formula, source, unit cell
"Y6Si2.5S14 (hexagonal, 173 K)", measured, "a = 9.693 Å, c = 5.729 Å"
"Ni13P3Sn8 (T4, triclinic Ni13P3Sn8 type)", measured, b = 21.952 Å
"K2ThF6 (P-62m, β1)", measured, "a = 6.579 Å, c = 3.824 Å"
Tl3Co(NO2)6, measured, a = 10.72 Å
"FeS (P63/mmc, β, NiAs type, 298 K)", measured, "a = 3.444 Å, c = 5.876 Å"
"Pb3As4S9 (baumhauerite, triclinic)", measured, "a = 7.884 Å, b = 8.345 Å, c = 22.811 Å"
"Ti0.45Cr0.55N (Fm-3m, film, NaCl type, vacuum-arc coating, 3.0 GPa compressive residual stress)", measured, a = 4.194 Å
"MnGeN2 (MgGeN2 type, orthorhombic)", measured, "a = 5.486 Å, b = 6.675 Å"
"Sr4Sm6Si6O24(OH)2 (apatite, hydrothermally synthesized)", measured, "a = 9.6 Å, c = 7.05 Å"
Sr4.02Ca5.84Bi0.14Cu15.84O29 ((M2Cu2O3)5(CuO2)7 type), measured, "a = 11.346 Å, b = 12.809 Å, c = 19.52 Å"
"Sm (P63/mmc, β, hcp, phase stabilised by impurities, 723 K)", measured, "a = 3.663 Å, c = 5.845 Å"
"(NH4)2H2P2O7 (γ, monoclinic)", measured, "b = 11.26 Å, c = 9.06 Å"